Reported measurements

By experiment, one obtains for UNi0.8Fe0.2AlH2 (P-62m, powder, ZrNiAl type, H content approximate, inferred from volume change) a unit cell of a = 7.215 Å, c = 3.858 Å.
By experiment, one obtains for Cr (I-43m, film, α-Mn type (A13), electrodeposited, metastable) a unit cell of a = 8.718 Å.